Values from experiment

Experiment gives S (sublimation enthalpy to monatomic gas at 298 K, 298 K) a cohesive energy of 66.4 kcal/mol.
Experiment gives Cd (enthalpy of atomization at 298.15 K, 298 K) a cohesive energy of 26.54 kcal/mol.
Experiments find that Pb (sublimation enthalpy at 298 K, 298 K) has a cohesive energy of 47 kcal/mol.
Experiment gives C (standard enthalpy of atomisation) a cohesive energy of 170.9 kcal/mol.
Experiments find that Hf (heat of sublimation) has a cohesive energy of 145.5 kcal/mol.
Experiments find that Ga (standard enthalpy of formation of gaseous atoms) has a cohesive energy of 66.2 kcal/mol.
Experiments find that InSb has a cohesive energy of 121 kcal/mol.
Experiment gives Au (heat of sublimation at the melting point) a cohesive energy of 88.7 kcal/mol.
Experiments find that V (enthalpy of atomization at 298.15 K, 298 K) has a cohesive energy of 123 kcal/mol.
Experiment gives In (heat of sublimation to atoms at 25 C, 298 K) a cohesive energy of 59.1 kcal/mol.
Experiment gives Tb (P63/mmc, hcp, heat of sublimation at 25 C, 298 K) a cohesive energy of 93.374 kcal/mol.
Experiments find that Pb (enthalpy of atomization) has a cohesive energy of 46 kcal/mol.
Experiment gives Te (heat of sublimation) a cohesive energy of 46 kcal/mol.
Experiments find that InP (four-coordinate structure) has a cohesive energy of 155 kcal/mol.
Experiments find that CdCl2 (R-3m, CdCl2 type) has a cohesive energy of 178.2 kcal/mol.
Experiment gives K (Im-3m, bcc, heat of atomization at 0 K, 0 K) a cohesive energy of 21.42 kcal/mol.
Experiment gives Sn (heat of atomization, 300 K) a cohesive energy of 72 kcal/mol.
Experiment gives Ni (enthalpy of vaporization, solid to gaseous atoms) a cohesive energy of 101 kcal/mol.
Experiments find that Ce (enthalpy of atomisation at 298 K, 298 K) has a cohesive energy of 101 kcal/mol.
Experiment gives W (standard enthalpy of sublimation at 298 K, 298.15 K) a cohesive energy of 203.1 kcal/mol.
Experiment gives Sb (heat of atomization at 300 K, 300 K) a cohesive energy of 62 kcal/mol.
Experiment gives Si (heat of sublimation to monatomic gas at 298 K, 298 K) a cohesive energy of 106.7 kcal/mol.
Experiments find that Mn (enthalpy of atomization at 298 K, 298 K) has a cohesive energy of 67.7 kcal/mol.
Experiments find that Nd (enthalpy of formation of gaseous atoms at 298 K, 298 K) has a cohesive energy of 77 kcal/mol.